Measured properties

When CuInTe2 (298 K) is measured, the band gap is 1.02 eV.